For URu2Si2, the band gap is zero.

UCoAl is metallic, so its band gap is 0 eV.